Reported measurements

compound	transverse speed of sound (experimental) [km/s]
SrCl2 (Fm-3m, fluorite)	2.116
Mg2SiO4 (298 K)	5.02
InAs (F-43m, 2.4e+17 carriers per cm³, zincblende, n-type, polarised along [001], along [110], 77 K)	2.68
KCl (isotropic average from single-crystal constants, 800 K)	1.9
MgFeSiO4 (Pnma, polycrystal, olivine structure, bulk density 3.82 g/cm3)	4.36
K (slow shear wave, zero magnetic field, along [110])	0.7
FeBO3 (trigonal, Hill average from measured single-crystal stiffnesses, 298 K)	5.186
Mg1.86Fe0.14SiO4 (olivine, displacement along [100], along [010])	4.886
GaSb (polarized along [1-10], along [110], 293 K)	2.078
TiO2 (P42/mnm, rutile, displacement [001], along [110])	5.405
CaMgSi2O6 (diopside)	4.39
CsBr (Pm-3m, CsCl type, Hill average of single-crystal constants, 298 K)	1.408
Al2O3 (R-3c, slow shear wave, along [11-20])	5.79
Ag	1.74
Fe (α, polarised along [1-10], along [110], 293 K)	2.46
KMg3AlSi3O10(OH)2 (phlogopite, displacement along [100]; density 2.80 g/cm3, along [001])	1.42